{"formula": "Ga2Te5 (I4/m, tetragonal, directly measured density)", "source": "lab-measured", "density [g/cm³]": 5.85}
{"formula": "Pb3AgMnSb5S12 (Pmmm, uchucchacuaite)", "source": "lab-measured", "density [g/cm³]": 5.57}
{"formula": "Sb2O4", "source": "lab-measured", "density [g/cm³]": 6.59}
{"formula": "HfC (cubic, theoretical (fully dense))", "source": "lab-measured", "density [g/cm³]": 12.67}
{"formula": "CuS (P63/mmc, covellite, specific gravity of mineral)", "source": "lab-measured", "density [g/cm³]": 4.7}
{"formula": "NbSe2 (P63/mmc, 2H)", "source": "lab-measured", "density [g/cm³]": 6.3}
{"formula": "KMgCl3(H2O)6 (carnallite)", "source": "lab-measured", "density [g/cm³]": 1.602}
{"formula": "NaCa2Al5Si5O20(H2O)6 (thomsonite, natural, Old Kilpatrick, near-ideal composition)", "source": "lab-measured", "density [g/cm³]": 2.37}
{"formula": "Ba5Bi3 (P63/mcm, Mn5Si3 type)", "source": "lab-measured", "density [g/cm³]": 6.31}
{"formula": "CsI (initial bulk density of shock-wave sample)", "source": "lab-measured", "density [g/cm³]": 4.51}
{"formula": "KNiF3 (Pm-3m, powder, perovskite, X-ray density, 298 K)", "source": "lab-measured", "density [g/cm³]": 3.978}
{"formula": "SnO2 (P42/mnm, cassiterite, calculated from X-ray cell)", "source": "lab-measured", "density [g/cm³]": 6.99}
{"formula": "SrLaGa3O7 (approximate, pink Er-doped crystal, 298 K)", "source": "lab-measured", "density [g/cm³]": 5.25}
{"formula": "NaNbO3 (natroniobite, natural mineral)", "source": "lab-measured", "density [g/cm³]": 4.4}
{"formula": "Na4P2O7 (hexagonal)", "source": "lab-measured", "density [g/cm³]": 2.534}
{"formula": "Zn(NO3)2(Hg(CN)2)2(H2O)7 (C2/c)", "source": "lab-measured", "density [g/cm³]": 2.89}